By experiment, one obtains for Be (P63/mmc, hcp, 273 K) a density of 1.9 g/cm³.

Measurements on Fe3O4 yield a density of 5.2 g/cm³.

Measurements on Cu (polycrystal, rod) yield a density of 9 g/cm³.

By experiment, one obtains for Gd2Ge2O7 a density of 6.7 g/cm³.

Measurements on Na (listed as specific gravity) yield a density of 0.97 g/cm³.

By experiment, one obtains for Cu2ZnSiSe4 (orthorhombic, calculated from X-ray cell) a density of 5.2 g/cm³.

By experiment, one obtains for CeS a density of 5.8 g/cm³.

Measurements on MgO (given as specific gravity) yield a density of 3.6 g/cm³.

Measurements on La0.8Ca0.2Cr0.78Co0.1Fe0.12O3 (powder, orthorhombic perovskite, X-ray density) yield a density of 6.2 g/cm³.

By experiment, one obtains for UAl2 (theoretical density) a density of 8.1 g/cm³.

By experiment, one obtains for B4C (fibre) a density of 2.5 g/cm³.

Measurements on BaBiI5 yield a density of 5 g/cm³.